Measured properties

Task: give the experimental result for Mg6Cr2CO3(OH)16(H2O)4 (stichtite).
Answer: density 2.16 g/cm³

Task: give the experimental result for CaAl4O7 (specific gravity).
Answer: density 2.9 g/cm³

Q: What density has been measured for (Co(NH3)6)2(SO4)3(H2O)5 (monoclinic)?
A: 1.795 g/cm³.

Task: give the experimental result for La (hexagonal close-packed).
Answer: density 6.162 g/cm³

Task: give the experimental result for CdSb (300 K).
Answer: density 6.92 g/cm³

Task: give the experimental result for Ca2B5SiO9(OH)5 (polycrystal, howlite, massive natural mineral).
Answer: density 2.58 g/cm³

Task: give the experimental result for K2B2H6O2 (cubic).
Answer: density 1.39 g/cm³

Task: give the experimental result for Cu (polycrystal, wire).
Answer: density 8.91 g/cm³

Task: give the experimental result for Yb (printed as specific gravity).
Answer: density 6.972 g/cm³

Q: What density has been measured for NiSeO3(H2O)2 (298 K)?
A: 3.416 g/cm³.

Task: give the experimental result for ZnSe (polycrystal, CVD).
Answer: density 5.27 g/cm³

Q: What density has been measured for Fe3Al2Si3O12 (almandine garnet)?
A: 4.32 g/cm³.

Task: give the experimental result for Yb (Fm-3m, fcc, 298 K).
Answer: density 6.972 g/cm³

Task: give the experimental result for Fe (specific gravity relative to water at 4 C).
Answer: density 7.87 g/cm³

Q: What density has been measured for CuPb(TeO3)2 (cubic, calculated from X-ray cell)?
A: 6.194 g/cm³.

Task: give the experimental result for HoIO5(H2O)4 (P21/c).
Answer: density 3.97 g/cm³

Q: What density has been measured for Ag16Sb2S11 (C2/m, polybasite, natural mineral)?
A: 6.3 g/cm³.

Task: give the experimental result for Na86(AlO2)86(SiO2)106(H2O)264 (zeolite X, hydrated zeolite).
Answer: density 1.93 g/cm³

Q: What density has been measured for PbTe (1073 K)?
A: 7.8 g/cm³.

Task: give the experimental result for SiO2 (amorphous, permanently densified by prior compression at 20 GPa).
Answer: density 2.61 g/cm³

Task: give the experimental result for Y.
Answer: density 4.48 g/cm³

Task: give the experimental result for Be3Al2Si6O18 (P6/mcc, beryl, from X-ray cell volume).
Answer: density 2.645 g/cm³

Task: give the experimental result for Fe2O3 (γ, maghemite).
Answer: density 4.88 g/cm³

Task: give the experimental result for CsI (Na-doped, 298 K).
Answer: density 4.51 g/cm³

Q: What density has been measured for Ca(Co0.5W0.5)O3 (perovskite-type)?
A: 5.917 g/cm³.

Task: give the experimental result for Cd3(SO4)3(H2O)8 (C2/c, H4_20).
Answer: density 3.09 g/cm³

Q: What density has been measured for CdSnAs2 (I-42d, chalcopyrite, 298 K)?
A: 5.71 g/cm³.

Task: give the experimental result for HgTlTe2 (tetragonal).
Answer: density 8.35 g/cm³

Task: give the experimental result for Zr0.8235Gd0.1765O1.91175 (Fm-3m, fluorite).
Answer: density 6.483 g/cm³

Q: What density has been measured for SiC (whisker, given as specific gravity, 298 K)?
A: 3.2 g/cm³.

Q: What density has been measured for (ZrO2)0.972(Y2O3)0.028 (tetragonal)?
A: 6.1 g/cm³.

Task: give the experimental result for Ca2(HPO4)(SO4)(H2O)4 (Cc, ardealite, measured specific gravity).
Answer: density 2.3 g/cm³